{"formula": "Pb(Fe0.5Nb0.5)O3 (relaxor, diffuse transition, approximate)", "source": "measured", "ferroelectric Curie temperature [K]": 385}